Measured properties

By experiment, one obtains for ZnSe a formation enthalpy of -170.3 kJ/mol.

Measurements on H3PO4 (298 K) yield a formation enthalpy of -1288 kJ/mol.

Measurements on PrO1.717 (298 K) yield a formation enthalpy of -938.56 kJ/mol.

By experiment, one obtains for V2C (298 K) a formation enthalpy of -147.5 kJ/mol.

Measurements on PCl5 yield a formation enthalpy of -463 kJ/mol.

By experiment, one obtains for CF0.597 ((C2F)n graphite fluoride, 298 K) a formation enthalpy of -101.74 kJ/mol.

By experiment, one obtains for NaF (298 K) a formation enthalpy of -575.4 kJ/mol.

By experiment, one obtains for SnSe2 a formation enthalpy of -118.1 kJ/mol.